Some typical values of the band gap are 1.95 eV for K₂FeGe₃Se₈, 4.12 eV for KPb₂Br₅, 1.0 eV for Na₂KSb, 2.17 eV for KInSn₂S₆, 0 eV for KCu₄S₃ and 2.0 eV for K₂EuSiSe₅.